{"formula": "Mn1.2Fe1.8O4 (Fd-3m, spinel, 1523 K)", "source": "measured", "unit cell": "a = 8.617 Å"}
{"formula": "Er3Ni7B2 (P63/mmc, 298 K)", "source": "measured", "unit cell": "c = 14.276 Å"}
{"formula": "Ti0.02Mg0.75Fe0.41Al1.85O4 (Fd-3m, spinel)", "source": "measured", "unit cell": "a = 8.128 Å"}
{"formula": "SnNbS3 (orthorhombic)", "source": "measured", "unit cell": "c = 11.783 Å"}
{"formula": "Li0.6TiS2", "source": "measured", "unit cell": "c = 6.16 Å"}
{"formula": "Li (bcc, 0 K)", "source": "measured", "unit cell": "a = 3.491 Å"}
{"formula": "Pd3Pb2 (P63/mmc, B8)", "source": "measured", "unit cell": "a = 4.47 Å, c = 5.71 Å"}
{"formula": "B (R-3m, β-rhombohedral)", "source": "measured", "unit cell": "a = 10.94 Å, c = 23.794 Å"}
{"formula": "Cu2S (high-digenite, I, cubic, 738 K)", "source": "measured", "unit cell": "a = 5.725 Å"}
{"formula": "Ni9Si4B2 (I4/mcm)", "source": "measured", "unit cell": "a = 8.632 Å, c = 4.29 Å"}
{"formula": "Cu3PS4 (enargite type)", "source": "measured", "unit cell": "c = 6.04 Å"}
{"formula": "Cu2Se (α, pseudo-monoclinic cell, structure disputed)", "source": "measured", "unit cell": "a = 7.14 Å, b = 81.9 Å, c = 7.14 Å"}
{"formula": "MoCoB (TiNiSi type)", "source": "measured", "unit cell": "a = 5.767 Å, b = 3.251 Å, c = 6.649 Å"}
{"formula": "CuGaSiTe4 (tetragonal)", "source": "measured", "unit cell": "a = 5.995 Å, c = 5.909 Å"}
{"formula": "ClF3 (153 K)", "source": "measured", "unit cell": "a = 8.825 Å, b = 6.09 Å, c = 4.52 Å"}
{"formula": "Sm3Ni7B2 (P6/mmm, 298 K)", "source": "measured", "unit cell": "a = 5.015 Å, c = 6.925 Å"}
{"formula": "NaSbTe2 (cubic, metastable, quenched)", "source": "measured", "unit cell": "a = 6.327 Å"}
{"formula": "Na2Sr2Al2(PO4)F9 (boggildite)", "source": "measured", "unit cell": "a = 5.251 Å, b = 10.464 Å, c = 18.577 Å"}
{"formula": "CdS (cubic cell implied)", "source": "measured", "unit cell": "a = 5.802 Å"}
{"formula": "NdFe5.5Ga6.5 (I4/mmm, ThMn12 type)", "source": "measured", "unit cell": "a = 8.741 Å, c = 5.109 Å"}
{"formula": "Pd2Ga (Ni2Si type)", "source": "measured", "unit cell": "a = 7.814 Å, b = 5.493 Å, c = 4.064 Å"}
{"formula": "Hg3Se2ZrBr6 (monoclinic)", "source": "measured", "unit cell": "a = 13.51 Å, b = 7.568 Å, c = 7.02 Å"}
{"formula": "Pu (alpha, simple monoclinic, 294 K)", "source": "measured", "unit cell": "a = 6.183 Å, b = 4.822 Å, c = 10.963 Å"}
{"formula": "Sm4S3(Si2O7)", "source": "measured", "unit cell": "a = 11.839 Å"}